In the laboratory, NaCaSr3Y(CO3)6(H2O)3 (P1, at 589 nm, donnayite-(Y), greatest principal value) shows a refractive index of 1.652.
According to lab measurements, (NH4)2SiF6 (P-3m1, at 589 nm, bararite, in the basal plane) has a refractive index of 1.406.
In the laboratory, Bi4Ge3O12 shows a refractive index of 2.2.
In the laboratory, NaBePO4 (at 589 nm, beryllonite, birefringent, single value) shows a refractive index of 1.55.
In the laboratory, Gd3Ga5O12 (Ia-3d, at 589 nm, garnet) shows a refractive index of 1.975.
In the laboratory, Hg2Cl2 (at 589 nm, greatest principal value) shows a refractive index of 2.656.
According to lab measurements, Ca2B6O11(H2O)5 (P21/c, at 589 nm, colemanite, greatest principal value) has a refractive index of 1.614.
According to lab measurements, LiNbO3 (film, at 632.8 nm, TM polarization, sputtered on sapphire) has a refractive index of 2.247.
According to lab measurements, BN (hexagonal (h-BN), along c) has a refractive index of 1.75.
According to lab measurements, K2GeF6 (at 589 nm, in the basal plane) has a refractive index of 1.383.
In the laboratory, NaAl(CO3)(OH)2 (at 589 nm, dawsonite, Albania natural crystal, middle principal value) shows a refractive index of 1.537.
According to lab measurements, PbO (at 671 nm, red, tetragonal, along c) has a refractive index of 2.535.
In the laboratory, Sr1.51Ba0.26Ca0.19Na0.09K0.04Al4.12Fe0.02Si11.89O32(H2O)10.07 (P21/m, at 589 nm, brewsterite, greatest principal value) shows a refractive index of 1.522.
According to lab measurements, CaCO3 (R-3c, at 257 nm, calcite, along c) has a refractive index of 1.53.
According to lab measurements, CaSi2O4(OH)2(H2O) (at 589 nm, okenite, middle principal value) has a refractive index of 1.536.
According to lab measurements, BeO (at 630 nm, in the basal plane, 295.55 K) has a refractive index of 1.7167.
In the laboratory, InSb (below the gap) shows a refractive index of 3.96.
According to lab measurements, Fe(TaO3)2 (at 589 nm, tapiolite) has a refractive index of 2.3.
According to lab measurements, BaTiSi3O9 (at 589 nm, benitoite, single value) has a refractive index of 1.76.
In the laboratory, Ga0.5In0.5P (at 590 nm) shows a refractive index of 3.74.
According to lab measurements, AlO(OH) (Pnma, at 589 nm, diaspore, least principal value) has a refractive index of 1.702.
In the laboratory, Hg(CN)2 (at 589 nm, middle principal value) shows a refractive index of 1.645.
According to lab measurements, InAs (at 590.4 nm) has a refractive index of 4.088.
In the laboratory, NaNO3 (at 589 nm, soda nitre, along c, 293 K) shows a refractive index of 1.336.